Values from experiment

formula & method & refractive index \\
\hline
BaTiO3 (along c) & experiment & 2.364 \\
Ag (at 2000 nm, 298 K) & experiment & 0.65 \\
BaTiO3 (Pm-3m, cubic perovskite) & experiment & 2.4 \\
ZnS (infrared) & experiment & 2.2 \\
Ho2O3 (Ia-3, at 589 nm, C) & experiment & 1.963 \\
Au ((110) face, at 476.8 nm, electropolished) & experiment & 1.24 \\
NaCa2Si5Al5O20(H2O)6 (at 589 nm, least principal value) & experiment & 1.53 \\
NH4H2PO4 (approximate, in the basal plane) & experiment & 1.526 \\
BeO (at 589 nm, bromellite, in the basal plane) & experiment & 1.719 \\
Na2SO4 (at 589 nm, 293 K) & experiment & 1.477 \\
CoPu(NO3)6(H2O)8 (at 589 nm, greatest principal value) & experiment & 1.568 \\
YCa4O(BO3)3 (at 1061 nm, Nd-doped, middle principal value) & experiment & 1.7152 \\
LiNbO3 (at 576 nm, along c) & experiment & 2.2153 \\
GaN (F-43m, at 100000 nm, zincblende) & experiment & 3 \\
CaTiSiO5 (at 589 nm, titanite, single representative index) & experiment & 1.905 \\
Al (film, at 436 nm, 10 nm thick film) & experiment & 0.58 \\